Experiment gives Ni2Si (298 K) a formation enthalpy of -33.5 kcal/mol.
Experiments find that Co2Al5 (hexagonal) has a formation enthalpy of -70 kcal/mol.